Experimental results

compound, source, band gap [eV]
"ZnSe (F-43m, zincblende, direct, 0 K)", measured, 2.82
"InAs (F-43m, zincblende, 300 K)", measured, 0.35
"TiO2 (Pbca, brookite)", measured, 3.4
Sr2ZnGe2OS6 (tetragonal), measured, 3.0
"NaCl (approximate, optical absorption)", measured, 9.0
CdSe0.3Te0.7 (approximate composition), measured, 1.4
Ag2S (approximate), measured, 1.0
"GaSb (direct, 300 K)", measured, 0.74
"ZnSe (P63mc, wurtzite, 0 K)", measured, 2.79
"GaN0.023P0.977 (direct, photomodulated reflectance)", measured, 1.96
Al0.15Ga0.85As (film), measured, 1.61
"La2NiO4 (K2NiF4 type, stoichiometric)", measured, 4.0
In0.5Ga0.5As, measured, 0.74
AgPbBiSe3 (cubic), measured, 0.48
Sb2S3 (orthorhombic), measured, 1.55
"InP (minimum gap, Varshni fit extrapolated to 0 K, 0 K)", measured, 1.42
Bi2O3 (γ), measured, 2.8
Ga0.99In0.01As, measured, 1.4
"SnS (film, orthorhombic, indirect, polycrystalline, chemical bath deposited)", measured, 1.3
InSb (direct), measured, 0.19
"C (Fd-3m, diamond, 293 K)", measured, 5.46
"PbI2 (hexagonal, 298 K)", measured, 2.32
ZnSe, measured, 2.69
"Pb0.81Sn0.19Te (laser emission, 12 K)", measured, 0.08
"As (amorphous, approximate, electrical gap, sputtered film or bulk glass, conductivity vs temperature)", measured, 1.2
"AlSb (indirect, extrapolated to 0 K, 0 K)", measured, 1.65
"GaP (indirect, 0 K)", measured, 2.34
CdTe (low temperature), measured, 1.61
GaAs (gap at the Γ point), measured, 1.42
K2CdSn3S8, measured, 2.08
"KF (approximate, exciton absorption not clearly separated, optical absorption)", measured, 11.0
B (α (rhombohedral)), measured, 2.0